Measured properties

compound, source, unit cell
MnO (cubic), lab-measured, a = 4.442 Å
Ni51.1Mn24.9Ga24.0 (298 K), lab-measured, a = 5.83 Å
ZnAs2 (monoclinic), lab-measured, "a = 9.28 Å, b = 7.68 Å, c = 8.03 Å"
"CaZrSi3O9(H2O)2 (P63/mmc, calcium catapleiite)", lab-measured, "a = 7.32 Å, c = 10.15 Å"
Se (trigonal (grey)), lab-measured, "a = 4.366 Å, c = 4.954 Å"
"Al2ErGe2 (P-3m1, powder, Al2CaSi2 type)", lab-measured, "a = 4.178 Å, c = 6.67 Å"
La2Mg17 (hexagonal), lab-measured, "a = 10.36 Å, c = 10.24 Å"
"Sr2MgMoO6 (powder, monoclinic double perovskite, oxygen content 6-delta, delta not stated; long axis is b, 298 K)", lab-measured, "a = 5.594 Å, b = 7.898 Å, c = 5.589 Å"
"C (graphite, pyrolytic graphite)", lab-measured, "a = 2.46 Å, c = 6.71 Å"
"Na(BH4)0.29Cl0.71 (Fm-3m, powder, NaCl-type)", lab-measured, a = 5.769 Å
"ThMg2 (Fd-3m, MgCu2 type)", lab-measured, a = 8.553 Å
NH4AlF4 (H0_8), lab-measured, "a = 3.6 Å, c = 6.36 Å"